Experimental results

| formula | reflectance [%], lab-measured |
|---|---|
| PtSb2 (geversite, natural mineral, in air) | 65 |
| NiTe2 (melonite, in air, upper value of bireflectance) | 61 |
| NiSbS (at 650 nm, ullmannite) | 46 |
| CaF2 (at 23000 nm, fluorite, residual-ray band) | 55 |
| Fe3O4 (Fd-3m, magnetite, red light) | 21 |
| InAs (at 826.6 nm) | 34 |
| Ag3Sb (at 546 nm, dyscrasite, orthorhombic, R1, minimum reflectance polarisation, in air) | 60 |
| TlCu7Se4 (at 640 nm, crookesite, R2, natural mineral, polished section) | 37 |
| Ag2ZnSnS4 (at 580 nm, pirquitasite, R1, natural Fe-bearing grain) | 24 |
| Hg3CrO4S2 (P21/c, at 546 nm, edoylerite, higher of two polarisations) | 20 |
| InSb (at 7500 nm) | 38 |
| AuAgTe4 (at 540 nm, sylvanite, minimum) | 51 |